titanium diboride
Gap: 0 eV

PtTi3
Gap: 0 eV